Measured properties

Q: What unit cell has been measured for Nd26(Ni0.65Ga0.35)17 (Sm26(Co0.65Ga0.35)17 type)?
A: a = 12.03 Å, c = 15.21 Å.

Task: give the experimental result for YBa2Cu3O6.05 (powder, tetragonal, 298 K).
Answer: unit cell a = 3.859 Å, c = 11.771 Å

Q: What unit cell has been measured for Mo2C (α-Mo2C, orthorhombic, carbon ordered)?
A: a = 4.736 Å, b = 6.024 Å, c = 5.217 Å.

Q: What unit cell has been measured for UO2(OH)2 (β, 443 K)?
A: a = 5.621 Å, b = 6.337 Å, c = 9.95 Å.

Q: What unit cell has been measured for Mg0.67Mn0.33F2 (P42/mnm, rutile)?
A: a = 4.67 Å, c = 3.11 Å.

Q: What unit cell has been measured for CdCe2Se4 (I-43d, Th3P4 type)?
A: a = 8.935 Å.

Q: What unit cell has been measured for Rh (Fm-3m, fcc, 298 K)?
A: a = 3.803 Å.

Task: give the experimental result for SmHg3 (P63/mmc, Ni3Sn type).
Answer: unit cell a = 6.632 Å, c = 4.9 Å

Task: give the experimental result for LiGaSe2.
Answer: unit cell a = 6.833 Å

Q: What unit cell has been measured for AuTe2Br?
A: a = 4.038 Å, b = 12.389 Å, c = 8.946 Å.

Q: What unit cell has been measured for PbAgSb3S6 (andorite)?
A: a = 12.98 Å, b = 19.15 Å.

Q: What unit cell has been measured for GaTe (monoclinic)?
A: a = 17.44 Å, b = 10.46 Å, c = 4.077 Å.